Measured properties

Experiment gives PtSn4 (D1c) a unit cell of a = 6.38 Å, b = 6.41 Å, c = 11.33 Å. Experiment gives YFeAl (P63/mmc, MgZn2 type) a unit cell of a = 5.41 Å, c = 8.81 Å. Experiment gives (NH)4S4 (orthorhombic) a unit cell of a = 6.73 Å, b = 8.01 Å, c = 12.2 Å. Experiments find that LiFe0.5Ti0.5O2 (Fm-3m, disordered NaCl type) has a unit cell of a = 4.14 Å. Experiment gives GdBa2Cu3O7 (film, oxygen content 7-delta) a unit cell of a = 3.83 Å, b = 3.89 Å, c = 11.7 Å. Experiment gives Na3(UO2)2F7(H2O)6 a unit cell of a = 7 Å, b = 7.18 Å, c = 8.63 Å. Experiments find that NaMo2P3O13 (ε) has a unit cell of a = 6.35 Å, b = 7.45 Å, c = 10.99 Å. Experiment gives W2C (hexagonal) a unit cell of a = 2.99 Å, c = 4.71 Å. Experiment gives ZnBaOS (orthorhombic) a unit cell of a = 3.96 Å, b = 12.85 Å, c = 6.12 Å. Experiments find that NiSb2 (marcasite, 298 K) has a unit cell of a = 5.18 Å. Experiments find that CsCl (Fm-3m, B1, high-temperature form, above 470 C) has a unit cell of a = 7.09 Å. Experiments find that Na2KSb has a unit cell of a = 7.73 Å.